composition & method & effective paramagnetic moment [μB] \\
\hline
Dy (hcp, for Dy) & experiment & 10.64 \\
NdCr2Si2C (P4/mmm, polycrystal, CeMg2Si2 type, modified Curie-Weiss fit, for Nd) & experiment & 3.4 \\
EuRu4P12 (Im-3, filled skutterudite, for Eu) & experiment & 7.75 \\
UGa2 (P6/mmm, AlB2 type, for U) & experiment & 3 \\
Yb2(SO4)3(H2O)8 (from room-temperature susceptibility, Curie law without Weiss constant, for Yb, 298 K) & experiment & 4.6 \\
(Mg0.92V0.08)(V1.92Mg0.08)O4 (Fd-3m, spinel, partially inverse spinel, fit with temperature-independent term, for V, along [110], 100 to 300 K) & experiment & 2.25 \\
URh2Ge2 (for U, along c) & experiment & 2.98 \\
Mn0.1Ag0.9 (spin-glass alloy, clusters may enhance moment, for Mn) & experiment & 7.4 \\
CsMnI3 (Curie-Weiss fit above 195 K, for Mn) & experiment & 6.3 \\
VI2(H2O)6 (for V, 290 K) & experiment & 3.9 \\
LiMn2O4 (spinel, sample probably oxygen-rich, Mn valence about +3.75, for Mn) & experiment & 4.16 \\
CoSb (P63/mmc, NiAs type, for Co) & experiment & 1.36 \\
CsCr0.96Al0.04F4 (P-62m, polycrystal, Curie-Weiss fit above 250 K, for Cr) & experiment & 3.96 \\
CuSO4(H2O)5 (from molar susceptibility, diamagnetic correction neglected, for Cu) & experiment & 1.88 \\
Co(NH3)6Cl3 (low-spin d6, only temperature-independent paramagnetism, for Co, 300 K) & experiment & 0.46 \\
KCs2AgF6 (approximate, for Ag) & experiment & 2.6 \\